Measured properties

formula & method & saturation magnetisation [T] \\
\hline
Y2Co17 (R-3m, Th2Zn17 type) & experiment & 1.26 \\